- Ni (fcc): Poisson's ratio (lab-measured) 0.29
- Pt (annealed, 1173 K): Poisson's ratio (lab-measured) 0.399
- CoCrFeNi (polycrystal): Poisson's ratio (lab-measured) 0.28
- Er (hcp): Poisson's ratio (lab-measured) 0.25
- Pd: Poisson's ratio (lab-measured) 0.38
- CsCl (Pm-3m, CsCl type, Hill average from single-crystal constants, 293 K): Poisson's ratio (lab-measured) 0.27
- CeO2 (Fm-3m, fluorite): Poisson's ratio (lab-measured) 0.311
- Al2O3 (ceramic, sintered, 99.5% pure, density 3.90 g/cm3): Poisson's ratio (lab-measured) 0.22